Experimental results

According to lab measurements, MgF2 (at 560 nm, least principal value) has a refractive index of 1.38. According to lab measurements, HgI2 (at 589 nm, along c, 298 K) has a refractive index of 2.455. In the laboratory, Al2SiO5 (at 589 nm, andalusite, birefringent, single value) shows a refractive index of 1.64. In the laboratory, MgF2 (at 92 nm) shows a refractive index of 1.03. According to lab measurements, SiO2 (at 589 nm, tridymite, orthorhombic, synthetic, least principal value) has a refractive index of 1.469. According to lab measurements, CdSe (at 3390 nm, hexagonal 6mm, along c) has a refractive index of 2.471. According to lab measurements, GaN (at 450 nm) has a refractive index of 2.49. In the laboratory, C (Fd-3m, at 589 nm, diamond, yellow light, relative to air) shows a refractive index of 2.417. According to lab measurements, K4Ce(SO4)4(H2O)2 (at 589 nm, greatest principal value) has a refractive index of 1.594. According to lab measurements, YVO4 (at 1550 nm, in the basal plane) has a refractive index of 1.9447. According to lab measurements, NaCl (Fm-3m, at 400 nm, rock salt, read from a plotted curve) has a refractive index of 1.567. In the laboratory, Pb(UO2)(SiO4)(H2O) (P21/c, at 589 nm, kasolite, middle principal value) shows a refractive index of 1.91. According to lab measurements, Cu3(MoO4)2(OH)2 (at 589 nm, lindgrenite, greatest principal value) has a refractive index of 2.02. In the laboratory, NH4H2PO4 (at 365.3 nm, in the basal plane, 298 K) shows a refractive index of 1.5457. According to lab measurements, As2S3 (at 671 nm, orpiment, Li line, least principal value) has a refractive index of 2.4. According to lab measurements, As2Se3 (at 632 nm, monoclinic, principal index n2, smaller of two listed) has a refractive index of 2.966. In the laboratory, UO2 (at 589 nm) shows a refractive index of 2.39. In the laboratory, MgF2 (at 1083 nm, in the basal plane, 292.65 K) shows a refractive index of 1.3731. In the laboratory, AgGaS2 (I-42d, at 675 nm, in the basal plane) shows a refractive index of 2.5318. According to lab measurements, K6Ce2(SO4)6(H2O) (at 589 nm, greatest principal value) has a refractive index of 1.59. According to lab measurements, SiO2 (amorphous, at 1470 nm, 299 K) has a refractive index of 1.4452. According to lab measurements, PbCuSO4(OH)2 (P21/m, at 589 nm, linarite, least principal value) has a refractive index of 1.809. According to lab measurements, C (graphite, in the basal plane) has a refractive index of 2.73. According to lab measurements, CdTe (film, at 550 nm) has a refractive index of 3.3. In the laboratory, NiAs (P63/mmc, at 589 nm, niccolite, in the basal plane) shows a refractive index of 2.11. In the laboratory, CaTh(PO4)2 (P21/c, at 589 nm, brabantite, monazite type, natural mineral, partially metamict, middle principal value) shows a refractive index of 1.73. According to lab measurements, K2Pd(CN)4(H2O)3 (least principal value) has a refractive index of 1.468. In the laboratory, Al2O3 (at 64020 nm, sapphire, in the basal plane) shows a refractive index of 3.1765. In the laboratory, BeO (extrapolated to infinite wavelength) shows a refractive index of 1.679. According to lab measurements, MgHBO3 (C2221, at 589 nm, szaibelyite, greatest principal value) has a refractive index of 1.65. In the laboratory, TlCr(SO4)2(H2O)12 (at 589 nm, alum, 282 to 298 K) shows a refractive index of 1.5228. According to lab measurements, CaHPO4(H2O)2 (C2/c, at 589 nm, brushite, greatest principal value) has a refractive index of 1.551.